Laboratory data

Q: What static permittivity has been measured for Al2O3 (ceramic, at 1 MHz, 96% purity)?
A: 9.4.

Q: What static permittivity has been measured for Al6Si2O13 (ceramic, mullite)?
A: 8.